YAl2Si2 is a metallic conductor, and has no bandgap.

Aluminum trifluoride (AlF3) ($E_g$ = 11.0 eV) is an insulator.